Reported measurements

Task: give the experimental result for CaSO4(H2O)0.5 (298 K).
Answer: heat capacity 120 J/(mol K)